Cd (4p1/2, for Cd) by measurement -> core-level binding energy 63.9 eV
Pb (5s1/2, for Pb) by measurement -> core-level binding energy 148 eV
CoSiF6 (2p3/2, for Co) by measurement -> core-level binding energy 783.6 eV
Fe (2p1/2, relative to vacuum level (work function added), for Fe) by measurement -> core-level binding energy 725.15 eV
Mn2O3 (O 1s, average of database entries, for O) by measurement -> core-level binding energy 529.5 eV
Mn (2s, relative to Fermi level, for Mn) by measurement -> core-level binding energy 769.1 eV
Re (4s, for Re) by measurement -> core-level binding energy 625 eV
Cu2O (film, 1s, C 1s at 284.8 eV, for O) by measurement -> core-level binding energy 530.3 eV
NiFe2O4 (spinel, 2p3/2, for Fe) by measurement -> core-level binding energy 713.1 eV
B (powder, B 1s, for B, 298 K) by measurement -> core-level binding energy 187.6 eV
In43.40Sn4.18O52.41 (film, O 1s, tin-doped indium oxide, Ar-sputtered surface, for O) by measurement -> core-level binding energy 529.9 eV
UGa2 (3d, relative to Fermi level, for Ga) by measurement -> core-level binding energy 18.4 eV
Pr6O11 (Pr 3d main peak, after Xe-ion sputtering, C 1s at 284.6 eV, for Pr) by measurement -> core-level binding energy 932 eV
Al2O3 (Al 2p, for Al) by measurement -> core-level binding energy 75.2 eV
DySb (Fm-3m, NaCl type, 4f, 5K final state, shoulder, vs Fermi level, for Dy) by measurement -> core-level binding energy 11.5 eV
LaCrO3 (3d5/2, C 1s at 284.8 eV, for La) by measurement -> core-level binding energy 834.2 eV